composition	core-level binding energy (measured) [eV]
Ni70Au30 (2p3/2, for Ni)	852.1